CuY3GeS7
Band gap: 2.12 eV

Na2ZnGe2S6
Band gap: 3.25 eV